Laboratory data

Measurements on KNO3 (Pnma, orthorhombic, 298 K) yield a formation enthalpy of -492.8 kJ/mol.